formula	electron mobility (experimental) [cm²/(V s)]
Ga2O3 (R-3c, film, α (corundum), Si-doped, 1e18-1e19 cm-3, Mist-CVD film)	31.5
Ba8.01Ga15.80In0.10Sn30.1 (I-43m, 3.1e+19 carriers per cm³, type-VIII clathrate, n-type, Hall, 300 K)	48.8
C (film, 1e+15 carriers per cm³, diamond, P-doped, hot-filament CVD film)	50
GaAs (film, 1.9e+14 carriers per cm³, n-type epitaxial layer, Hall, 300 K)	7000
Fe2TiO5 (Cmcm, 1e+15 carriers per cm³, pseudobrookite, n-type)	6.3
SiC (film, 2e+14 carriers per cm³, 6H, n-type epilayer, in the basal plane, 298 K)	431
SiC (P63mc, 6H, n-type, nitrogen concentration about 6e16 cm-3, in the basal plane, Hall, 300 K)	330
SiC (α)	500